[experimental] Fe2.5Mn0.5O4 (spinel, self-diffusion, in air, for Mn, 1593 K): diffusion coefficient = 3.3e-08 cm²/s